Reported measurements

Task: give the experimental result for CuInS2 (film, roquesite, direct, optical absorption, 300 K).
Answer: band gap 1.5 eV

Task: give the experimental result for CdS (P63mc, wurtzite, 0 K).
Answer: band gap 2.6 eV

Task: give the experimental result for GaAs (heavily doped p-type, approximate).
Answer: band gap 1.4 eV

Q: What band gap has been measured for Rb2CdSn3S8 (β, cubic)?
A: 2.6 eV.

Task: give the experimental result for LiBr.
Answer: band gap 7.6 eV

Task: give the experimental result for PbTe (film, direct, unstressed film removed from substrate, magnetoabsorption, 77 K).
Answer: band gap 0.2 eV

Task: give the experimental result for Al0.5In0.5P (film, indirect, approximate, lattice-matched to GaAs).
Answer: band gap 2.4 eV

Task: give the experimental result for Ga0.6In0.4As (polycrystal, direct, n-type, extrapolated to 0 K, optical absorption, 0 K).
Answer: band gap 0.9 eV

Q: What band gap has been measured for GaInP2 (CuPt-ordered, spontaneously ordered sample, approximate value, 298 K)?
A: 1.8 eV.

Task: give the experimental result for GaAs0.35P0.65 (indirect).
Answer: band gap 2.1 eV

Q: What band gap has been measured for BaFBr (Eu-doped phosphor)?
A: 8.3 eV.

Q: What band gap has been measured for Hg0.8025Cd0.1975Te (4.2 K)?
A: 0.1 eV.

Q: What band gap has been measured for GeTe?
A: 0.7 eV.

Q: What band gap has been measured for CuAlSnSe4?
A: 1.9 eV.

Task: give the experimental result for Re6S8Br2 (probable indirect transition, photocurrent action spectrum).
Answer: band gap 1.7 eV

Q: What band gap has been measured for LuRhO3 (distorted perovskite, approximate, p-type)?
A: 2.2 eV.

Task: give the experimental result for SiC (F-43m, 3C, exciton energy gap, binding energy not added, 300 K).
Answer: band gap 2.4 eV

Q: What band gap has been measured for (NH4)2In2Ge2Se8?
A: 1.9 eV.

Task: give the experimental result for BN (hexagonal, approximate, pristine sheet).
Answer: band gap 5.9 eV

Task: give the experimental result for InSb (approximate value, 77 K).
Answer: band gap 0.2 eV

Q: What band gap has been measured for Y3Al5O12?
A: 8.0 eV.

Q: What band gap has been measured for Tl2SnS3?
A: 1.4 eV.

Q: What band gap has been measured for K2La2Ti3O10?
A: 3.4 eV.

Task: give the experimental result for Sm2O3 (cubic).
Answer: band gap 5.0 eV

Task: give the experimental result for CuGaS2 (I-42d, chalcopyrite, 300 K).
Answer: band gap 2.4 eV

Task: give the experimental result for Ag2S (approximate, photoconductivity long-wavelength limit, 298 K).
Answer: band gap 0.9 eV

Q: What band gap has been measured for FeVO4 (phase I)?
A: 2.1 eV.

Q: What band gap has been measured for TiO2 (film, undoped, plasma-enhanced ALD)?
A: 3.2 eV.

Task: give the experimental result for TiO2 (P42/mnm, rutile).
Answer: band gap 3.0 eV

Q: What band gap has been measured for Ag2S (α, bulk, approximate)?
A: 0.9 eV.

Task: give the experimental result for NaCl (direct).
Answer: band gap 8.8 eV

Q: What band gap has been measured for AlN (298 K)?
A: 6.3 eV.